compound & method & refractive index \\
\hline
CdS (P63mc, at 633 nm, wurtzite, in the basal plane) & experiment & 2.46 \\
SiO (amorphous, at 413.3 nm) & experiment & 2.116 \\
BaSi2O5 (at 589 nm, sanbornite, least principal value) & experiment & 1.598 \\
SiO2 (amorphous, film, CVD) & experiment & 1.46 \\
SiO2 (at 589 nm, low tridymite, monoclinic, greatest principal value, 293 K) & experiment & 1.474 \\
Al2Be3Si6O18 (P6/mcc, at 589 nm, beryl, colourless variety, along c) & experiment & 1.564 \\
CaTiSiO5 (at 589 nm, sphene (titanite), least principal value) & experiment & 1.9 \\
FeAl2(PO4)2(OH)2 (at 589 nm, scorzalite, least principal value) & experiment & 1.64 \\
KNbO3 (orthorhombic, greatest principal value) & experiment & 2.2576 \\
Zn2SiO4 (at 589 nm, γ, least principal value) & experiment & 1.685 \\
Te (at 586 nm, in the basal plane) & experiment & 5.49 \\
Na2Ca(SO4)2 (at 589 nm, greatest principal value) & experiment & 1.536 \\
TiO2 (I41/amd, at 589 nm, anatase, mean refractive index over directions) & experiment & 2.524 \\
Gd(BrO3)3(H2O)9 (at 589 nm, along c) & experiment & 1.551 \\
NaBePO4 (at 535 nm, beryllonite, middle principal value) & experiment & 1.5604 \\
KCoF3 (at 589 nm) & experiment & 1.475 \\
MnCl2(H2O)2 (at 589 nm, greatest principal value, 293 K) & experiment & 1.666 \\
AgCl (at 2200 nm) & experiment & 2.01 \\
NaDyF4 (P-6, hexagonal, in the basal plane) & experiment & 1.486 \\
MgF2 (P42/mnm, at 404.66 nm, sellaite, in the basal plane, 292.65 K) & experiment & 1.3836 \\
ThSiO4 (I41/amd, at 589 nm, thorite, synthetic, in the basal plane) & experiment & 1.827 \\
MnO (manganosite, green light) & experiment & 2.19 \\
KH2PO4 (at 530 nm, in the basal plane) & experiment & 1.513 \\
MgNH4PO4(H2O)6 (at 589 nm, struvite, anisotropic crystal) & experiment & 1.496 \\